{"formula": "InSb (F-43m, zincblende, direct, 77 K)", "source": "measured", "band gap [eV]": 0.23}
{"formula": "PbTe (Fm-3m, rocksalt, at L point, 298 K)", "source": "measured", "band gap [eV]": 0.29}
{"formula": "Hg3Te2Cl2 (cubic)", "source": "measured", "band gap [eV]": 3.0}
{"formula": "Cs1.1Sn0.9Bi9.3Se15 (monoclinic)", "source": "measured", "band gap [eV]": 0.53}